[experimental] MgSiO3 (bridgmanite): density = 4.11 g/cm³